Measured properties

As measured, Ca3(PO4)2 (at 589 nm, whitlockite, natural crystal, minor Fe, Mg, Mn for Ca, along c) is found to have a refractive index of 1.6. As measured, PbCl2 (Pnma, at 589 nm, C23, greatest principal value) is found to have a refractive index of 2.3. Ba5(PO4)3Cl (at 589 nm, hexagonal, along c) was studied experimentally, and its refractive index equals 1.7. Li2CO3 (at 589 nm, monoclinic, least principal value, 298 K) was studied experimentally, and its refractive index equals 1.4. As measured, Ce2(MoO4)3 (at 589 nm, tetragonal, along c) is found to have a refractive index of 2. As measured, Cu2O (extrapolated to infinite wavelength) is found to have a refractive index of 2.6. LiF (at 580 nm) was studied experimentally, and its refractive index equals 1.4. As measured, U(PO4)(OH)(H2O)0.4 (at 589 nm, lermontovite, middle principal value) is found to have a refractive index of 1.7. Nd0.05Y0.95Al3(BO3)4 (at 633 nm, along c) was studied experimentally, and its refractive index equals 1.7. As measured, ZnO (at 589 nm, single value) is found to have a refractive index of 2. As measured, TiO2 (I41/amd, at 589 nm, anatase (octahedrite), in the basal plane, 298 K) is found to have a refractive index of 2.6. As measured, PbCrO4 (P21/c, at 589 nm, crocoite, greatest principal value) is found to have a refractive index of 2.7. As measured, NH4Cl (at 589 nm, sal ammoniac, cubic) is found to have a refractive index of 1.6. As measured, Ca1.024Mg0.626Fe0.330Mn0.022(CO3)2 (at 589 nm, ankerite, in the basal plane) is found to have a refractive index of 1.7. SiO2 (at 1159 nm, quartz, in the basal plane) was studied experimentally, and its refractive index equals 1.5. As measured, CaWO4 (I41/a, at 589 nm, scheelite, greatest principal value) is found to have a refractive index of 1.9. As measured, Mn4Al2(Si2Al2)O10(OH)8 (at 589 nm, kellyite, greatest principal value) is found to have a refractive index of 1.6. As measured, K5Nd(MoO4)4 (R-3m, palmierite, along c) is found to have a refractive index of 1.8. C (Fd-3m, diamond, violet light) was studied experimentally, and its refractive index equals 2.5. As measured, CuAlSe2 (I-42d, chalcopyrite) is found to have a refractive index of 2.6. (NH4)2Mg(SO4)2(H2O)6 (at 589 nm, boussingaulite, least principal value) was studied experimentally, and its refractive index equals 1.5. As measured, Mg6Si4O10(OH)8 (at 589 nm, antigorite, Fe-free end, greatest principal value) is found to have a refractive index of 1.6. As measured, Be3Al2Si6O18 (P6/mcc, at 589 nm, beryl, along c) is found to have a refractive index of 1.6. As measured, Cs2Ni(SO4)2(H2O)6 (at 434 nm, middle principal value) is found to have a refractive index of 1.5.